Reported measurements

[measured] Mo (Im-3m, A2, 273 to 373 K): heat capacity = 24.5 J/(mol K)
[measured] TiB2 (P6/mmm, 298.15 K): heat capacity = 44.1 J/(mol K)
[measured] In: heat capacity = 27.9 J/(mol K)
[measured] CoSO4(H2O)7 (298 K): heat capacity = 390.49 J/(mol K)